Niobium indium carbide is a metallic conductor, and has no band gap. Nb₃Tl is a metal (E_g = 0 eV).